Reported measurements

formula & method & density [g/cm³] \\
\hline
Ta2B (I4/mcm, C16, tetragonal, calculated from the unit cell) & experiment & 15 \\
Tm (P63/mmc, hcp, 298 K) & experiment & 9.3 \\
PbFe6(SO4)4(OH)12 (R-3m, plumbojarosite) & experiment & 3.6 \\
Gd2Pb(SiS4)2 (powder, calculated from lattice parameters) & experiment & 4.7 \\
K2SiF6 (Fm-3m, hieratite, measured specific gravity) & experiment & 2.7 \\
SiC (ceramic, hot-pressed, <1% porosity) & experiment & 3.2 \\
MoF6 (orthorhombic, 77.16 K) & experiment & 3.5 \\
Pt (specific gravity relative to water at 4 C) & experiment & 21 \\
C (P63/mmc, graphite, specific gravity of mineral) & experiment & 2.3 \\
(NH4)4Th(NCS)8(H2O)2 (298 K) & experiment & 1.9 \\
Au0.622Ag0.378 & experiment & 16 \\
Sn (α (grey)) & experiment & 5.8 \\
Ca3(PO4)2 (P21/c, α) & experiment & 2.9 \\
NaBePO4 (beryllonite, from specific gravity) & experiment & 2.9 \\
CaSO4 (whiskers, given as relative density) & experiment & 3 \\
Cu1.77S (digenite, pseudo-cubic, S-rich side, 298 K) & experiment & 5.6 \\